Laboratory data

In the laboratory, Li0.5Fe2Ga0.5O4 (quenched from 900 °C, 78 K) shows a saturation moment per atom of 0.4 μB.
According to lab measurements, Ce3Fe25.0Cr4.0 (C2/m, powder, 4.2 K) has a saturation moment per atom of 1.23 μB.
In the laboratory, Fe2F5(H2O)2 shows a saturation moment per atom of 0.0631 μB.
In the laboratory, CoCr0.175Ga0.825 (quenched, 0 K) shows a saturation moment per atom of 0.225 μB.